Take the band gap of CsTaGeS5 to be approximately 1.99 eV. Consider Cs2SnCl6, which has a band gap of approximately 3.9 eV.